Laboratory data

Researchers measured KMg3AlSi3O10(OH)2 (powder, phlogopite) and found that its unit cell is a = 5.318 Å, b = 9.205 Å, c = 10.315 Å.

When C (P63mc, hexagonal P6_3mc) is measured, the unit cell is a = 2.47 Å.